Reported measurements

Gd2Co17 (0 K) by measurement -> saturation moment per atom 0.758 μB
Ho6Mn23 by measurement -> saturation moment per atom 1.91 μB
Ni (extrapolated to 0 K and infinite field, 0 K) by measurement -> saturation moment per atom 0.604 μB
Fe3Se4 (ordered NiAs type) by measurement -> saturation moment per atom 0.0986 μB
Y3Fe5O12 (garnet, 0 K) by measurement -> saturation moment per atom 0.251 μB
CuFe2O4 (cubic spinel, 0 K) by measurement -> saturation moment per atom 0.329 μB
Na5V3F14 (chiolite, 4.2 K) by measurement -> saturation moment per atom 0.0882 μB
Ni0.4Zn0.6Fe2O4 (Fd-3m, ceramic, spinel, from magnetisation near 5 kOe) by measurement -> saturation moment per atom 0.39 μB
CdV0.2Cr1.8S4 (Fd-3m, spinel) by measurement -> saturation moment per atom 0.757 μB
Sr1.85Ce0.15FeMoO6 (I4/m, polycrystal, tetragonal double perovskite, 100 K) by measurement -> saturation moment per atom 0.253 μB
Ti2FeRu3Rh2B2 (P4/mbm, at 7 T, 5 K) by measurement -> saturation moment per atom 0.17 μB
Y3Ni0.40Fe4.20Si0.40O12 (Ia-3d, garnet, extrapolated to infinite field and 0 K, 0 K) by measurement -> saturation moment per atom 0.198 μB
UGa2 (hexagonal, easy direction, 4.2 K) by measurement -> saturation moment per atom 0.903 μB
Pr0.65Sr0.33Ca0.02MnO3 (Pnma, polycrystal, orthorhombic perovskite, in fields up to 4 T, 4 K) by measurement -> saturation moment per atom 0.742 μB
SrRuO3 (Pnma, GdFeO3-type orthorhombic perovskite, approximate) by measurement -> saturation moment per atom 0.32 μB
Fe (ground state) by measurement -> saturation moment per atom 2.22 μB